Reported measurements

composition & method & static permittivity \\
\hline
HfSiO4 (amorphous) & experiment & 11 \\
Si3N4 (ceramic) & experiment & 6.7 \\
Al2O3 (film, ALD gate insulator, 150 C process) & experiment & 8.5 \\
PbSc0.5Ta0.5O3 (film, sputtered on Si, at 1 kHz, under 10 V/um bias, 323 K) & experiment & 600 \\
SiO2 (amorphous, fused quartz, typical approximate value) & experiment & 3.5 \\
CdTe & experiment & 10.76 \\
Ba8Ta4.64Ti2.2O24 (ceramic, microwave frequency) & experiment & 44 \\
Ba6Nb4ZrO18 (ceramic, microwave) & experiment & 35.9 \\
LiTaO3 (trigonal (3m), along c) & experiment & 45 \\
Be3Al2Si6O18 (beryl, along c) & experiment & 6.24 \\
Al2O3 (ceramic, 99.5% alumina, at 10 GHz) & experiment & 10.2 \\
PbZr0.55Ti0.45O3 (film, at 1 kHz, oriented film, along [100]) & experiment & 1250 \\
Pb0.988(Ti0.48Zr0.52)0.976Nb0.024O3 (ceramic, poled soft PZT, constant stress, along poling axis) & experiment & 1700 \\
KBr (at 1 MHz, 298 K) & experiment & 4.9 \\
LiNbO3 (trigonal, along c, 298 K) & experiment & 28.6 \\
Sb2S3 (Pnma, orthorhombic, in the basal plane) & experiment & 15 \\
LiGaO2 (orthorhombic, point group mm2, clamped (constant strain), along b) & experiment & 6 \\
Al2O3 (R-3c, sapphire, microwave frequency, along c, 300 K) & experiment & 11.58 \\
Ba4.5La9Ti18O54 (ceramic, microwave frequency, sintered without hot pressing) & experiment & 93 \\
((K0.5Na0.5)0.95Li0.05Nb0.93Sb0.07O3)0.96(BaZrO3)0.04 (ceramic, perovskite, R-T coexistence, 298 K) & experiment & 3157 \\
ZnTe (unclamped, 298 K) & experiment & 10 \\
Ca0.2Li0.4Nd0.4TiO3 (ceramic, microwave frequency) & experiment & 110 \\
SiO2 (α-quartz, 298 K) & experiment & 4.5 \\
FeS2 & experiment & 26.31 \\
GaN (hexagonal, along c) & experiment & 10.4 \\
Sb2Se3 (Sb2S3 type, sum of infrared mode contributions, along c, 300 K) & experiment & 133 \\
PbTi0.4606Zr0.5194Cd0.01W0.01O3 (ceramic, poled, along poling axis, constant stress) & experiment & 560 \\
Ta2O5 (film, at 100 kHz, crystalline, annealed at 700 C, on Pt-coated Si, 298 K) & experiment & 50.4 \\
LiNbO3 (constant strain (clamped), along a) & experiment & 44.9 \\
Ce2(SO4)3(H2O)9 (P63/m, at 1 kHz, along c) & experiment & 16 \\
Ba3Nd2Ti2Nb2O15 (ceramic, at 5.1 GHz) & experiment & 46.8 \\
Zn1.1Ti0.017Zr0.083Fe1.8O4 (α) & experiment & 42 \\